Values from experiment

composition	heat capacity (measured) [J/(mol K)]
HgSe (F-43m, α, zincblende, weighted average of three measurements, 298.15 K)	54.4
Te (300 K)	25.8
Y3Al5O12 (cubic, Nd-doped laser crystal)	350
KNO3 (298 K)	96.29
Na2CO3 (mean over range, previously fused, 289 to 371 K)	121
ZrSiO4 (ceramic, zircon, refractory brick, 311 K)	101
Mg (P63/mmc, hcp, 293 K)	24.7
BiBr3 (298 K)	109
Ru (298.15 K)	23.85
Li (298 K)	23.64
Sn (β)	26.1
Os (mean over 0-100 C, 273 to 373 K)	24.7
Ge (mean over range, 273 to 373 K)	22.4
ZnO (polycrystal, 297.9 K)	40.34
CrN (approximate value, 294 K)	47
ZnS (CVD, 298 K)	45.8
CaSO4(H2O)0.5 (β, 298 K)	124.2
Ag (average specific heat of solid)	25.9
FeO (298 K)	49.91
Co (mean over 15-100 C, 288 to 373 K)	26.04
Al (at 273 or 293 K)	25.5
K (Im-3m, bcc, 293 K)	30.12
TiAl3 (298 K)	98.38
FeTe2 (302.2 K)	73.89